Reported measurements

Measurements on PrBa2Cu3O6.93 (powder, orthorhombic, Pr sublattice ordering) yield a Néel temperature of 17 K.